Measured properties

## Mg0.6Zn0.25Mn0.45Fe1.7O4 (ceramic, saturation induction Bs of sintered core)
Experimental results
saturation magnetisation: 0.248 T

## Eu0.69Tb0.01Y2.3Ga1.15Fe3.85O12 (film, garnet, 3.80 um thick film)
Experimental results
saturation magnetisation: 0.0192 T

## BaFe12O19 (300 K)
Experimental results
saturation magnetisation: 0.4 T

## Ba3Fe32O49 (298 K)
Experimental results
saturation magnetisation: 0.5 T

## Co2MnSi (bulk)
Experimental results
saturation magnetisation: 1.282 T

## MnFe2O4 (spinel, 293 K)
Experimental results
saturation magnetisation: 0.48 T

## Y1.5Eu0.75Gd0.75Fe4.4Al0.5Ga0.1O12 (film, garnet, LPE film on {111} garnet substrate, 298 K)
Experimental results
saturation magnetisation: 0.0327 T

## Cu2MnAl (Fm-3m, polycrystal, Heusler)
Experimental results
saturation magnetisation: 0.68 T

## Y3Fe4.995Co0.005O12 (garnet, 293 K)
Experimental results
saturation magnetisation: 0.175 T

## CoPt3
Experimental results
saturation magnetisation: 0.377 T

## BaSc0.4Fe11.6O19 (film, magnetoplumbite, grown at 10 mTorr O2)
Experimental results
saturation magnetisation: 0.38 T

## Y2Fe14B (4.2 K)
Experimental results
saturation magnetisation: 1.55 T

## Ho (along [11-20], 4.2 K)
Experimental results
saturation magnetisation: 3.87 T

## Fe2O3 (maghemite)
Experimental results
saturation magnetisation: 0.54 T

## CoPt3 (film, epitaxial MBE film, only partially chemically ordered, 298 K)
Experimental results
saturation magnetisation: 0.457 T

## Ba3Co2Fe24O41 (Ferroxplana Co2Z)
Experimental results
saturation magnetisation: 0.335 T